{"formula": "Na3Fe(SO4)3(H2O)3 (at 589 nm, along c)", "source": "measured", "refractive index": 1.613}
{"formula": "NaCl (rocksalt)", "source": "measured", "refractive index": 1.56}
{"formula": "MnWO4 (P2/c, at 589 nm, huebnerite, middle principal value)", "source": "measured", "refractive index": 2.195}
{"formula": "Mn2Se2Cl (mean index)", "source": "measured", "refractive index": 1.738}
{"formula": "BeAl2O4 (Pnma, chrysoberyl, alexandrite, lightly Cr-doped; typical value, 295 K)", "source": "measured", "refractive index": 1.74}
{"formula": "FeAsO4(H2O)2 (Pbca, at 589 nm, scorodite, middle principal value)", "source": "measured", "refractive index": 1.796}
{"formula": "Ca4(ClO4)2(OH)6(H2O)12 (at 589 nm, greatest principal value)", "source": "measured", "refractive index": 1.503}
{"formula": "EuCl3(H2O)6 (at 589.3 nm, monoclinic, greatest principal value)", "source": "measured", "refractive index": 1.5816}